Reported measurements

| composition | heat of fusion [kJ/mol], measured |
|---|---|
| Bi2O3 (δ) | 16.74 |
| Au | 13.26 |
| SnI2 | 18.8 |
| TcO3F | 22.5 |
| NaBr | 25.69 |
| CaMgSi2O6 (incongruent melting) | 137.7 |
| V | 20.92 |
| Ho (cI) | 12.18 |
| Xe (solid) | 2.313 |
| ThCl4 | 61.5 |
| NO (P21/c) | 2.299 |
| MgF2 | 58.2 |
| HI (I) | 2.87 |
| CsCl | 20.38 |
| CuCl | 10.9 |
| BaO (cubic) | 57.74 |
| N2 (solid) | 0.71 |
| Au | 12.97 |
| MoO3 | 48.396 |
| Rb | 2.351 |
| LiBr | 17.65 |
| Be | 7.895 |
| Na2Ge2Se5 | 71.1 |
| Ca3B2O6 | 148.5 |
| Si | 46.47 |
| Li2O | 35.6 |
| H2O2 (solid) | 12.2 |
| Yb | 7.7 |
| Mn | 12.1 |
| Ne (ccp) | 0.34 |
| CaCl2 | 28.05 |
| Cr (bcc) | 19.26 |